Experimental results

[experimental] Ag (800 K): linear thermal expansion coefficient = 23.7 10⁻⁶/K
[experimental] YAlO3 (orthorhombic perovskite, Nd-doped, along c): linear thermal expansion coefficient = 10.8 10⁻⁶/K